Experimental results

| compound | density [g/cm³], experimental |
|---|---|
| NH4B5O8(H2O)4 | 1.567 |
| K2Mg(SO4)2(H2O)6 (schoenite) | 2.03 |
| CuNd3GeS7 (hexagonal, calculated from X-ray cell) | 5.123 |
| Ba2SiSe4 (monoclinic, calculated from X-ray cell) | 4.9 |
| SiO2 (amorphous, quartz amorphised by shock wave) | 2.22 |
| Mg5Al2(OH)12Cl4 (koenenite) | 1.98 |
| CdO (crystalline, 293 K) | 8.15 |
| Ir (given as specific gravity) | 22.5 |